- Cr0.2Co0.3Zn0.5Fe2O4 (Fd-3m, spinel, against metallic iron, octahedral B site, for Fe, 298 K): isomer shift (experimental) 0.178 mm/s
- SnSO4 (relative to alpha-Sn, for Sn): isomer shift (experimental) 1.9 mm/s
- FeAsS (mispickel, relative to metallic Fe, for Fe, 298 K): isomer shift (experimental) 0.26 mm/s
- Fe2O3 (γ, relative to Fe metal, second of two sites, for Fe, 298 K): isomer shift (experimental) 0.41 mm/s
- Fe0.05Ta0.95S2 (powder, 1T, relative to metallic Fe, for Fe, 298 K): isomer shift (experimental) 0.56 mm/s
- CoFeF5(H2O)2 (Fe3+ site, relative to metallic iron at RT, for Fe, 300 K): isomer shift (experimental) 0.45 mm/s
- SbBr3 (relative to 121Sb in SnO2, for Sb, 77 K): isomer shift (experimental) -13.9 mm/s
- Eu2O3 (151Eu, against 151Sm2O3 source, for Eu): isomer shift (experimental) -0.045 mm/s
- EuFeO3 (against 151Sm (SmF3) source, for Eu, 297.5 K): isomer shift (experimental) 0.72 mm/s
- Fe2(SO4)3 (against stainless steel source at room temperature, for Fe, 298 K): isomer shift (experimental) 0.55 mm/s
- Fe(BF4)2(H2O)6 (relative to iron metal, deuterated, for Fe, 298 K): isomer shift (experimental) 1.1 mm/s
- Mg0.8Fe0.2O (magnesiowüstite, centre shift vs Fe, octahedral Fe2+, for Fe, 298 K): isomer shift (experimental) 1.06 mm/s